Laboratory data

Experiment gives CdSe (P63mc, wurtzite, A1) a zone-centre LO phonon of 214 cm⁻¹.
Experiments find that BN (cubic, 298 K) has a zone-centre LO phonon of 1306 cm⁻¹.
Experiment gives LiF (Fm-3m) a zone-centre LO phonon of 662 cm⁻¹.
Experiments find that CaF2 has a zone-centre LO phonon of 460 cm⁻¹.
Experiments find that ZnO (A1) has a zone-centre LO phonon of 584 cm⁻¹.
Experiment gives NaCl (Fm-3m, NaCl type) a zone-centre LO phonon of 264 cm⁻¹.
Experiments find that TlCl (at 5 K or lower, 5 K) has a zone-centre LO phonon of 175 cm⁻¹.
Experiments find that ZnO (P63mc, film, wurtzite, 1LO line, 325 nm excitation) has a zone-centre LO phonon of 575 cm⁻¹.
Experiment gives SiC (F-43m, 3C, bulk value) a zone-centre LO phonon of 972 cm⁻¹.
Experiment gives CoO (rock-salt) a zone-centre LO phonon of 520 cm⁻¹.
Experiments find that BaF2 (fluorite) has a zone-centre LO phonon of 319 cm⁻¹.
Experiment gives CdTe (F-43m, zincblende, 77 K) a zone-centre LO phonon of 170 cm⁻¹.